Experimental results

compound & method & refractive index \\
\hline
NaIO4 (I41/a, at 589 nm, H0_4, tetragonal, in the basal plane) & experiment & 1.7 \\
Al2O3 (at 667.8 nm, ruby, Cr-doped (ruby), along c, 295 K) & experiment & 1.8 \\
Na2GeO3 (at 589 nm) & experiment & 1.6 \\
SrVSi2O7 (Cmcm, at 589 nm, haradaite, least principal value) & experiment & 1.7 \\
Al2O3 (at 4300 nm, sapphire) & experiment & 1.7 \\
Ge2Sb2Te5 (film, at 780 nm, crystalline phase, 298 K) & experiment & 5.1 \\
CuSeO4(H2O)5 (at 589 nm, least principal value) & experiment & 1.5 \\
AgGaSe2 (at 1060 nm, along c, 293 K) & experiment & 2.7 \\
Zn3(PO4)2(H2O)4 (at 589 nm, triclinic, least principal value) & experiment & 1.6 \\
Na2CO3(H2O)10 (Cc, at 589 nm, natron, least principal value) & experiment & 1.4 \\
CaFeSi2O6 (at 589 nm, hedenbergite, middle principal value) & experiment & 1.7 \\
Cu3(CO3)2(OH)2 (at 589 nm, azurite, middle principal value) & experiment & 1.8 \\
RbClO4 (at 486 nm, orthorhombic, least principal value) & experiment & 1.5 \\
InSb (film, IR) & experiment & 4 \\
Ag (film, at 10000 nm, 298 K) & experiment & 11 \\
AlCl3(H2O)6 (at 589 nm, in the basal plane, 298 K) & experiment & 1.6 \\
ZnSe (3-5 um infrared band) & experiment & 2.4 \\
BaF2 (transparent region) & experiment & 1.5 \\
ZrSiO4 (at 589 nm, zircon, greatest principal value) & experiment & 2 \\
PbSbO2Cl (at 589 nm, nadorite, middle principal value) & experiment & 2.4 \\
LiIO3 (at 454.5 nm, in the basal plane, 298 K) & experiment & 1.9 \\
ZnSe (approximate, infrared) & experiment & 2.4 \\
Se (at 1150 nm, along c) & experiment & 3.6 \\
LiNO3 (at 589 nm, trigonal, least principal value) & experiment & 1.4 \\
BeAl2O4 (at 589 nm, chrysoberyl, mean of the principal indices) & experiment & 1.8 \\
Ca3Mn4(PO4)4(OH)6(H2O)3 (at 589 nm, robertsite) & experiment & 1.8 \\
AlPO4(H2O)2 (at 589 nm, variscite, greatest principal value, 298 K) & experiment & 1.6 \\
SiO2 (at 589 nm, moganite, mean index) & experiment & 1.5 \\
Pu(NO3)4(H2O)5 (at 589 nm, greatest principal value) & experiment & 1.7 \\
SiO2 (C2/c, at 589 nm, coesite, synthetic, middle principal value) & experiment & 1.6 \\
Zn2SiO4 (at 589 nm, γ, middle principal value) & experiment & 1.7 \\
Fe2(SO4)3(H2O)7 (P21/c, at 589 nm, kornelite, greatest principal value) & experiment & 1.6 \\